formula & method & volume thermal expansion coefficient [10⁻⁶/K] \\
\hline
NH3 (solid, at about 0.9 of the melting temperature) & experiment & 295 \\
Fe (solid at melting point, 1809 K) & experiment & 69.5 \\
PbWO4 (I41/a, PbWO4-I, scheelite type, 600 to 800 K) & experiment & 58.4 \\
KClO4 (195 to 291 K) & experiment & 140 \\